Laboratory data

[lab-measured] Pb0.357In0.643 (50 wt% In alloy, 358 K): thermal conductivity = 22 W/(m K)
[lab-measured] Sn17Zn7P22Br8 (Pm-3n, clathrate type-I, 140 K): thermal conductivity = 1.6 W/(m K)
[lab-measured] ThO2 (Fm-3m, fluorite, 373 K): thermal conductivity = 10 W/(m K)
[lab-measured] TiO2 (rutile, in the basal plane, 298 K): thermal conductivity = 9.3 W/(m K)
[lab-measured] Mn (100 K): thermal conductivity = 5.8 W/(m K)
[lab-measured] SiO2 (quartz, in the basal plane, 273 to 290 K): thermal conductivity = 6.7 W/(m K)
[lab-measured] Al2O3 (R-3c, corundum (ruby), Cr-doped (ruby)): thermal conductivity = 28 W/(m K)
[lab-measured] Ti0.915Nb0.085O2 (I41/amd, film, anatase, 300 nm polycrystalline sputtered film, through-thickness, electrical conductivity below 3 S/m): thermal conductivity = 3.3 W/(m K)
[lab-measured] Gd3Sc2Ga3O12: thermal conductivity = 7 W/(m K)
[lab-measured] Ni (near room temperature): thermal conductivity = 91 W/(m K)
[lab-measured] SiO2 (amorphous, fused quartz, 293 K): thermal conductivity = 1.3 W/(m K)
[lab-measured] BN (ceramic, cubic, polycrystalline ceramic, approximate, 298 K): thermal conductivity = 800 W/(m K)
[lab-measured] CaSO4 (polycrystal, anhydrite, natural aggregate, density 2.93 g/cm3, mean of 3, 293 K): thermal conductivity = 5.7 W/(m K)
[lab-measured] Bi2Se3 (n-type, conductivity 19.5e4 S/m): thermal conductivity = 2.7 W/(m K)
[lab-measured] W (300 K): thermal conductivity = 174 W/(m K)
[lab-measured] (Nd0.2Sm0.2Eu0.2Y0.2Yb0.2)4Al2O9 (298 K): thermal conductivity = 1.5 W/(m K)
[lab-measured] Be (P63/mmc, polycrystal, hcp α, 99.9% pure, 1200 K): thermal conductivity = 85 W/(m K)
[lab-measured] BN (ceramic, hexagonal, hot-pressed, parallel to pressing direction, 773 K): thermal conductivity = 14 W/(m K)
[lab-measured] ZnO (P63mc, wurtzite, O-terminated face of c-oriented crystal, as grown, 298 K): thermal conductivity = 95 W/(m K)
[lab-measured] BeO (ceramic, 99% BeO, 2.9 g/cm3, 373 K): thermal conductivity = 184 W/(m K)
[lab-measured] Al2O3 (polycrystal, 1000 K): thermal conductivity = 7.8 W/(m K)
[lab-measured] CuBr (F-43m, sphalerite, 298 K): thermal conductivity = 1.1 W/(m K)
[lab-measured] Ni2Si (298 K): thermal conductivity = 25 W/(m K)
[lab-measured] Na0.01Sn0.99Se (polycrystal, p-type, perpendicular to pressing direction, 823 K): thermal conductivity = 0.53 W/(m K)